Experimental results

As measured, BaMnF4 is found to have a piezoelectric coefficient e24 of 0.36 C/m².
KNbO3 (orthorhombic perovskite, polar axis c, 295 K) was studied experimentally, and its piezoelectric coefficient e24 equals 11.7 C/m².